compound, source, Curie temperature [K]
"Tb3Fe27.0Cr2.0H2.8 (C2/m, powder)", measured, 530
"LaMn0.7Ga0.3O3 (polycrystal, orthorhombic perovskite, approximate, from magnetisation)", measured, 75
"Y2Mn2O7 (Fd-3m, pyrochlore, atypical ferromagnet, long-range order uncertain)", measured, 15
"(Fe0.58Ni0.42)3P0.7B0.3 (polycrystal, tetragonal, phase in crystallized Fe-Ni-P-B glass, composition inferred from lattice parameters)", measured, 426
Fe30Pd50Si12B8 (amorphous), measured, 323
GdAg0.7In0.3, measured, 57
FeCr2O4, measured, 69
Fe7Se8, measured, 455
Fe2O3 (listed as ferromagnetic), measured, 893
Fe(Rh0.942Pd0.058)1.08, measured, 650
La0.9Ba0.1Mn0.9Ti0.1O3 (practically independent of composition), measured, 140
Gd6Mn23 (crystalline compound), measured, 473